Values from experiment

| compound | unit cell, lab-measured |
|---|---|
| Ca2P2O7(H2O)4 | a = 6.01 Å, b = 25 Å, c = 6.86 Å |
| Sb2O4 (orthorhombic) | a = 4.804 Å, b = 5.424 Å, c = 11.76 Å |
| YF3 (orthorhombic YF3 type) | a = 6.353 Å, b = 6.85 Å, c = 4.393 Å |
| Ce (Im-3m, δ, bcc, above 726 C) | a = 4.12 Å |